| Material | Eg (eV) |
|---|---|
| CaBi₂Nb₂O₉ | 3.46 |
| Nb0.1Ti0.9 | 0 |